Reported measurements

composition	band gap (measured) [eV]
InP (F-43m, zincblende, 300 K)	1.3
GaP (zincblende, indirect, 300 K)	2.27
Si3N4 (amorphous, film, LPCVD, 4-8 at.% H)	5.0
Hg0.805Cd0.195Te (direct, 77 K)	0.09
I (electrical and photoconductivity measurements)	1.35
TiO2 (298 K)	3.1
PbS (0 K)	0.29
KNiF3 (Pm-3m, cubic perovskite, approximate value)	6.2
ZnSe (F-43m, zincblende, 298 K)	2.72
InSb (zincblende, direct, 298 K)	0.17
CuAlGeSe4 (tetragonal)	2.25
LiYF4	10.5